Measured properties

## AuTh2
Experimental results
superconducting temperature: 3.08 K

## Tl2Ba2Ca2Cu3O10 (optimal hole doping, oxygen content 10+x)
Experimental results
superconducting temperature: 125 K